formula, source, standard entropy [J/(mol K)]
"SiC (β, 298.15 K)", experimental, 17
"CdI2 (α, C6, 298 K)", experimental, 157.6
PtF6 (298 K), experimental, 235.6
"LiAlSi4O10 (petalite, 298.15 K)", experimental, 233.2
Ho (hexagonal), experimental, 76
"Pt (fcc, 298 K)", experimental, 41.5
"Al (Fm-3m, fcc (A1), 298 K)", experimental, 28.31
CsAl(SO4)2(H2O)12 (298 K), experimental, 686.09
CoCl2(H2O)2 (298 K), experimental, 188
Ba(BrO3)2(H2O), experimental, 292.46
"B2O3 (hexagonal, 298 K)", experimental, 53.97
Cr2O3 (298 K), experimental, 81.1
"SiO2 (coesite, 298 K)", experimental, 40.34
Pr (298 K), experimental, 73.2
"Ca5(PO4)3(OH) (hydroxyapatite, 298 K)", experimental, 390.4
"SeCl4 (monoclinic, 298 K)", experimental, 194.6
PbBr2 (298 K), experimental, 161.8
GeS (298.15 K), experimental, 65.982
"NH4NO3 (solid, 298 K)", experimental, 150.6
Li2Se (298 K), experimental, 71.2
Tl (298 K), experimental, 64
"Na (bcc, 298 K)", experimental, 51
LiHSO4, experimental, 109
CuTlS2 (298 K), experimental, 172.7